{"formula": "W0.99Re0.01 (polycrystal, indentation modulus, unimplanted, 200-300 nm depth)", "source": "experimental", "Young's modulus [GPa]": 388.3}
{"formula": "Sb (293 K)", "source": "experimental", "Young's modulus [GPa]": 80}
{"formula": "Sb (rhombohedral, 293 K)", "source": "experimental", "Young's modulus [GPa]": 56}
{"formula": "Au (293 K)", "source": "experimental", "Young's modulus [GPa]": 73}
{"formula": "Cu (polycrystal, 293 K)", "source": "experimental", "Young's modulus [GPa]": 120}
{"formula": "Ti (α, commercially pure)", "source": "experimental", "Young's modulus [GPa]": 105}
{"formula": "H2O (ice, length at 45 degrees to normal of freezing surface, 247 K)", "source": "experimental", "Young's modulus [GPa]": 8.83}
{"formula": "Cu (film, electroplated 500 nm film, not aged, annealed 250 C, after CMP)", "source": "experimental", "Young's modulus [GPa]": 148.57}
{"formula": "SiC (ceramic, hot-pressed)", "source": "experimental", "Young's modulus [GPa]": 430}
{"formula": "Al6Si2O13 (ceramic, mullite, dense ceramic)", "source": "experimental", "Young's modulus [GPa]": 220}
{"formula": "SiO2 (quartz, along c)", "source": "experimental", "Young's modulus [GPa]": 107}
{"formula": "AlN (1273 K)", "source": "experimental", "Young's modulus [GPa]": 316.75}
{"formula": "SiC (F-43m, β, along [111], 300 K)", "source": "experimental", "Young's modulus [GPa]": 480}
{"formula": "Au (along [111])", "source": "experimental", "Young's modulus [GPa]": 116.7}
{"formula": "FeAl (polycrystal, B2, typical value for 40-49 at.% Al)", "source": "experimental", "Young's modulus [GPa]": 250}
{"formula": "BeO (ceramic, sintered)", "source": "experimental", "Young's modulus [GPa]": 300}
{"formula": "Ti0.564Nb0.436 (annealed 24 h at 900 C, water quenched, 298 K)", "source": "experimental", "Young's modulus [GPa]": 84}
{"formula": "C (film, hard carbon, 100 nm thick on Si, substrate effect corrected)", "source": "experimental", "Young's modulus [GPa]": 350}
{"formula": "Cu (polycrystal, nominal value for pipe material)", "source": "experimental", "Young's modulus [GPa]": 110}
{"formula": "Si3N4 (ceramic, typical value, 298 K)", "source": "experimental", "Young's modulus [GPa]": 320}
{"formula": "TlBr", "source": "experimental", "Young's modulus [GPa]": 24}
{"formula": "Si3N4 (ceramic, hot-pressed, fully dense)", "source": "experimental", "Young's modulus [GPa]": 300}
{"formula": "Bi (293 K)", "source": "experimental", "Young's modulus [GPa]": 31.9}
{"formula": "Be (polycrystal, hcp, hot-pressed, compressive modulus, 293 K)", "source": "experimental", "Young's modulus [GPa]": 288.3}